Experimental results

## K2SO4 (II, 298 K)
Measured results
standard entropy: 42 cal/(mol K)

## TlBr (298.15 K)
Measured results
standard entropy: 29 cal/(mol K)